Experiments find that LiSi2N3 (wurtzite-related) has a unit cell of a = 9.186 Å, b = 5.302 Å, c = 4.776 Å.

Experiments find that K(Ga0.5Na0.5)F3 (perovskite) has a unit cell of a = 8.246 Å.

Experiments find that Np (α, orthorhombic, 293 K) has a unit cell of a = 6.663 Å, b = 4.723 Å, c = 4.887 Å.

Experiment gives Gd2NiCu (FeB type) a unit cell of a = 7.033 Å, b = 4.412 Å, c = 5.49 Å.

Experiments find that RuS2 (Pa-3, pyrite) has a unit cell of a = 5.611 Å.

Experiment gives CdIn2O4 (Fd-3m, spinel) a unit cell of a = 9.165 Å.

Experiments find that HgSe (F-43m, zincblende) has a unit cell of a = 6.082 Å.

Experiment gives Zr (β, cI2, above 865 °C) a unit cell of a = 3.609 Å.